Measured properties

When CaMgSi2O6 (diopside, given as specific gravity) is measured, the density is 3.278 g/cm³.

Researchers measured I2O5 (298 K) and found that its density is 4.98 g/cm³.

Researchers measured NaHg2 (modified AlB2 type) and found that its density is 9.94 g/cm³.

Researchers measured Sc2Si2O7 (Ce-doped) and found that its density is 3.3 g/cm³.

When CaMg2Cl6(H2O)12 (tachyhydrite) is measured, the density is 1.664 g/cm³.

Researchers measured Rb2MnGe3Se8 (orthorhombic, calculated from X-ray cell) and found that its density is 4.288 g/cm³.

When HgTe (F-43m, zincblende, calculated from crystal structure) is measured, the density is 8.12 g/cm³.

When NaCl (195 K) is measured, the density is 2.1891 g/cm³.